Band gap
- ThO₂: 5.75 eV
- ThP: 0 eV